Values from experiment

As measured, Mo3Si is found to have a Debye temperature of 450 K.
As measured, Ta (Bloch-Grüneisen fit to resistivity, resistivity) is found to have a Debye temperature of 228 K.
Bi2Sr2CaCu2O8 (calorimetric) was studied experimentally, and its Debye temperature equals 240 K.
Gd0.7Ca0.3MnO3 (polycrystal, orthorhombic perovskite, sol-gel sample, average crystallite size about 42 nm, approximate value, calorimetric) was studied experimentally, and its Debye temperature equals 545 K.
CuInSe2 was studied experimentally, and its Debye temperature equals 218 K.
As measured, InAs (referred to 0 K) is found to have a Debye temperature of 249 K.
N (solid) was studied experimentally, and its Debye temperature equals 79 K.
Sr8Ga16Si4Ge26 (type-I clathrate, calorimetric) was studied experimentally, and its Debye temperature equals 300 K.
Fe2(SO4)3(NH4)2SO4(H2O)24 was studied experimentally, and its Debye temperature equals 250 K.
As measured, Al63Cu25Fe12 (icosahedral quasicrystal, Mackay-type, calorimetric) is found to have a Debye temperature of 509 K.
Ir (Fm-3m, fcc) was studied experimentally, and its Debye temperature equals 430 K.
FeS2 (Debye fit near T/theta = 0.3, calorimetric) was studied experimentally, and its Debye temperature equals 630 K.